- Ni2P: melting point (measured) 1380 K
- Rn (cubic): melting point (measured) 202 K
- AlSb (F-43m, sphalerite): melting point (measured) 1330 K
- Cd4Sb3 (β): melting point (measured) 703 K
- Re (P63/mmc, hcp): melting point (measured) 3460 K
- InSb (zincblende): melting point (measured) 798 K
- TiN: melting point (measured) 3220 K
- Tc (P63/mmc, hcp): melting point (measured) 2440 K
- LiYF4: melting point (measured) 1090 K
- SiO2 (tridymite): melting point (measured) 1980 K
- HBr (solid): melting point (measured) 186 K
- SiO2 (cristobalite (high-temperature form, called α in the source)): melting point (measured) 2000 K
- MoC: melting point (measured) 2840 K
- Rb8Th(MoO4)6: melting point (measured) 988 K
- Yb (β, cubic): melting point (measured) 1100 K
- Ge2H6: melting point (measured) 164 K
- Ni53.7Mn26.4Ga19.9 (solidification temperature, to B2' phase): melting point (measured) 1390 K
- GdCl3: melting point (measured) 873 K
- SiC: melting point (measured) 3070 K
- Mn: melting point (measured) 1510 K
- MoB4: melting point (measured) 2080 K
- Na3(OH)2(NO3): melting point (measured) 543 K
- Ga2Te3 (defect zincblende): melting point (measured) 1060 K
- RuSi (Pm-3m, β, B2): melting point (measured) 2120 K